Task: give the experimental result for ZnO (P63mc, wurtzite, along c, 298 K).
Answer: linear thermal expansion coefficient 2.9 10⁻⁶/K